formula	bond length (lab-measured) [Å]
NaNH2BH3 (Pbca, powder, for Na-N, 298 K)	2.35
V2O3 (R-3c, corundum, three shorter V-O bonds, for V-O, 298 K)	1.97
CrB2 (AlB2 type, for B-B)	1.714
CeOBr (P4/nmm, PbFCl type, for Ce-O)	2.406
PI3 (intramolecular bond in molecular crystal, for P-I)	2.463
ZrSiO4 (I41/amd, zircon, shorter of two Zr-O distances, for Zr-O)	2.13
Yb3Ga5O12 (Ia-3d, garnet, tetrahedral site, for Ga-O)	1.835
Co(NH3)5Cl3 (Pnma, three equal bonds of five, for Co-N)	1.97
Li3InO3 (P-3c1, shortest In-O, In(2)-O(3), for In-O)	2.16
SnS (Cmcm, high-temperature phase, shortest bond, one per Sn, for Sn-S, along b)	2.629
Cu3N (Pm-3m, for Cu-Cu)	2.71
N4S4 (P21/c, monoclinic, for S-N)	1.6